Laboratory data

compound & method & piezoelectric coefficient d12 [pC/N] \\
\hline
BaMgF4 (isothermal, 293 K) & experiment & 2.5 \\
SiO2 (quartz) & experiment & 2.3 \\